Measured properties

- GeO2 (hexagonal quartz type): density (measured) 4.2 g/cm³
- Cu3BiS3 (P212121, wittichenite): density (measured) 6.2 g/cm³
- Al2O3 (sapphire): density (measured) 4 g/cm³
- NbB: density (measured) 7.5 g/cm³
- AuSb2 (Pa-3, aurostibite, pyrite type, calculated from the cell): density (measured) 9.9 g/cm³
- Co2SiO4: density (measured) 4.7 g/cm³
- Cr (initial density of shock-compression sample): density (measured) 7.1 g/cm³
- In (I4/mmm, tetragonal, calculated from X-ray cell): density (measured) 7.3 g/cm³
- H2PtCl6(H2O)6 (298 K): density (measured) 2.4 g/cm³
- CaCO3 (calcite, specific gravity, rounded): density (measured) 2.7 g/cm³
- Zr (given as specific gravity, 293 K): density (measured) 6.5 g/cm³
- KBH4 (F-43m, cubic): density (measured) 1.2 g/cm³